Measurements on Ta (enthalpy of atomisation at 298.15 K, 298.15 K) yield a cohesive energy of 782 kJ/mol.

Measurements on Ta (enthalpy of atomisation) yield a cohesive energy of 782 kJ/mol.

By experiment, one obtains for W (sublimation enthalpy) a cohesive energy of 836 kJ/mol.

By experiment, one obtains for In (enthalpy of atomization) a cohesive energy of 244 kJ/mol.

By experiment, one obtains for Ho (enthalpy of atomisation at 298 K, 298.15 K) a cohesive energy of 301 kJ/mol.

By experiment, one obtains for Ge (heat of atomization at 25 C, 298 K) a cohesive energy of 377 kJ/mol.

By experiment, one obtains for Cu2O (standard enthalpy of atomisation at 298 K, 298 K) a cohesive energy of 1090 kJ/mol.

Measurements on Ca (atomisation enthalpy at 298 K, 298 K) yield a cohesive energy of 178 kJ/mol.

Measurements on Cs (heat of atomisation) yield a cohesive energy of 79 kJ/mol.

By experiment, one obtains for Zn (enthalpy of atomisation at 298 K, not 0 K, 298 K) a cohesive energy of 130 kJ/mol.

By experiment, one obtains for K (atomisation enthalpy at 298.15 K, 298.15 K) a cohesive energy of 90 kJ/mol.

Measurements on Sn (standard sublimation enthalpy, 298 K) yield a cohesive energy of 301 kJ/mol.

Measurements on Ge (standard enthalpy of atomisation) yield a cohesive energy of 377 kJ/mol.

By experiment, one obtains for Ga (sublimation enthalpy at 25 C, 298 K) a cohesive energy of 272 kJ/mol.

By experiment, one obtains for NaI a cohesive energy of 507 kJ/mol.

Measurements on Rb (atomisation enthalpy at 298 K, from standard state, 298 K) yield a cohesive energy of 82 kJ/mol.